Laboratory data

[experimental] NH4Nd(SO4)2(H2O)4: monoclinic angle β = 97.06 °
[experimental] Sr2CaIrO6 (double perovskite): monoclinic angle β = 90.2 °
[experimental] Ca5Si6O16(OH)2(H2O)5 (clinotobermorite): monoclinic angle β = 96.59 °
[experimental] CaZr0.85Ti2.15O7 (zirconolite): monoclinic angle β = 100.59 °
[experimental] Ba(N3)2: monoclinic angle β = 99.7 °
[experimental] K6Mo7O22(O2)2(H2O)10 (not fully stoichiometric, P21/c setting): monoclinic angle β = 103.56 °
[experimental] Ca2SiO4 (powder, β, stabilised with 0.5% B2O3): monoclinic angle β = 94.6 °
[experimental] CrS (monoclinic): monoclinic angle β = 101.6 °
[experimental] GeSe2 (layered, α-GeS2 type): monoclinic angle β = 90.66 °
[experimental] FeSiO3 (clinoferrosilite, monoclinic): monoclinic angle β = 108.43 °
[experimental] H3PO4(H2O)0.5 (monoclinic): monoclinic angle β = 109.9 °
[experimental] KGaP2O7 (NaFeP2O7 (I) type): monoclinic angle β = 106.51 °
[experimental] BiAsO4 (rooseveltite (α-form, monazite type)): monoclinic angle β = 104.84 °
[experimental] CrCl3 (AlCl3 type, 298 K): monoclinic angle β = 108.49 °
[experimental] NaN3 (α (monoclinic), ambient pressure, low temperature): monoclinic angle β = 107.54 °
[experimental] Nb26W4O77: monoclinic angle β = 92.3 °
[experimental] La2O2SO4 (powder, monoclinic): monoclinic angle β = 107 °
[experimental] SiP2O7 (AIII, monoclinic): monoclinic angle β = 90.1 °
[experimental] K0.001Na0.064Ca0.753Mg0.792Mn0.006Fe0.263Ti0.035Al0.385Si1.731O6 (augite): monoclinic angle β = 106.52 °
[experimental] Pb(NCS)2: monoclinic angle β = 92.37 °
[experimental] CaB2O2(OH)4 (vimsite): monoclinic angle β = 92 °
[experimental] Ca3SiO5 (monoclinic M I, pseudo-orthohexagonal axes, 1258 K): monoclinic angle β = 89.85 °
[experimental] Na4P4O12(H2O)4 (monoclinic): monoclinic angle β = 92.3 °
[experimental] Cs2ZnGe3S8 (monoclinic): monoclinic angle β = 97.706 °
[experimental] Ba2CaMgAl2F14 (usovite): monoclinic angle β = 91.35 °
[experimental] Pb3Al10SiO20: monoclinic angle β = 90 °
[experimental] P4S5 (β, monoclinic): monoclinic angle β = 115.65 °
[experimental] Mg3Mg2Al(Si3AlO10)(OH)8 (clinochlore): monoclinic angle β = 96.83 °
[experimental] ICl: monoclinic angle β = 117.43 °
[experimental] (N2H6)3Zr2F14: monoclinic angle β = 93.88 °
[experimental] NbS3 (distorted ZrSe3 type, triclinic cell, alpha = gamma = 90 deg): monoclinic angle β = 97.17 °
[experimental] AgTl3Te2: monoclinic angle β = 116.62 °